Measured properties

formula, source, unit cell
"Zn (P63/mmc, hcp, not marked as room temperature, probably low temperature)", measured, "a = 2.651 Å, c = 4.838 Å"
"Na2CsC60 (fcc, sample 1 of 2, nominal composition)", measured, a = 14.132 Å
"Fe3Al (Fm-3m, DO3, quoted for 25-35 at.% Al)", measured, a = 5.78 Å
"W2C (P-3m1, β″, ε-Fe2N type)", measured, "a = 5.184 Å, c = 4.721 Å"
"Ca4La6(SiO4)6(OH)2 (apatite, fired in N2+H2O+H2, OH content disputed)", measured, "a = 9.63 Å, c = 7.124 Å"
"LaFe11.4Si1.6 (Fm-3c, NaZn13 type, low-temperature ferromagnetic state, near Curie temperature)", measured, a = 11.52 Å
"PbTeF6 (powder, monoclinic)", measured, "a = 4.625 Å, b = 12.812 Å, c = 8.519 Å"
Na3V2(PO4)2F3 (Amam setting), measured, "a = 9.029 Å, b = 9.043 Å, c = 10.74 Å"
"V2O3 (R-3c, corundum)", measured, a = 4.951 Å
"Mo2C (β, hexagonal)", measured, c = 4.722 Å
"FeF3 (R-3c, VF3 type)", measured, "a = 5.21 Å, c = 13.32 Å"
Sr3Al2N4 (orthorhombic), measured, "a = 5.901 Å, b = 10.005 Å, c = 9.58 Å"
"Ce2Fe14BH3.7 (P42/mnm, 30.6 K)", measured, "a = 8.922 Å, c = 12.243 Å"
CsInSnSe4 (orthorhombic), measured, c = 12.734 Å
"Eu0.667MoO4 (I41/a, defect scheelite type)", measured, "a = 5.226 Å, c = 11.52 Å"
"SnS2 (hexagonal, halogen-free vapor transport, slightly sulfur deficient)", measured, "a = 3.651 Å, c = 5.904 Å"
KPrSiSe4 (monoclinic), measured, "a = 6.736 Å, b = 6.943 Å, c = 8.99 Å"
"Sr3MgNb2O9 (ceramic, hexagonal perovskite, 298 K)", measured, "a = 5.638 Å, c = 6.92 Å"
NaCa2Mg5(AlSi7O22)F2 (fluor-edenite (tremolite type)), measured, "a = 9.847 Å, b = 18 Å, c = 5.282 Å"
B12As2 (rhombohedral), measured, "a = 6.16 Å, c = 11.93 Å"
Sn2SbS2I3 (orthorhombic), measured, "b = 14.059 Å, c = 16.465 Å"
"NH4In(SO4)2(H2O)12 (cubic alum, 283 K)", measured, a = 12.427 Å
CuGaSiSe4 (tetragonal), measured, a = 5.579 Å
"NaWO3 (Pm-3m, perovskite)", measured, a = 3.86 Å
Li4SiO4 (monoclinic), measured, "a = 5.14 Å, b = 6.1 Å, c = 5.3 Å"
(NH4)2SiF6, measured, "a = 5.77 Å, c = 4.78 Å"
"K2CeO3 (hexagonal cell, symmetry listed as hexagonal (monoclinic))", measured, "a = 3.59 Å, c = 18.68 Å"
Ru2Zr (hexagonal), measured, "a = 5.131 Å, c = 8.48 Å"
"Pa (Im-3m, β, bcc, high-temperature phase)", measured, a = 3.81 Å
KNbO3 (cubic perovskite), measured, a = 4.007 Å
"Ba4Gd6Si6O24(OH)2 (apatite, hydrothermally synthesized)", measured, "a = 9.72 Å, c = 7.03 Å"
K3P3O6S3, measured, "a = 8.013 Å, b = 11.088 Å, c = 13.627 Å"